Table 5. Band gap of some solids
Material	E_g (eV)
CeOs2	0
CeMg2	0